- FeTiO3 (R-3, ilmenite): unit cell (lab-measured) a = 5.088 Å, c = 14.093 Å
- Rb2ZnF4 (I4/mmm, K2NiF4 type): unit cell (lab-measured) a = 4.104 Å, c = 13.28 Å
- PbO2 (α): unit cell (lab-measured) a = 4.947 Å, b = 5.951 Å, c = 5.497 Å
- K5Nd(MoO4)4 (R-3m, palmierite, hexagonal axes): unit cell (lab-measured) a = 5.97 Å